formula	standard entropy (measured) [J/(mol K)]
S (orthorhombic, 298 K)	32
Ta2C (298 K)	83.6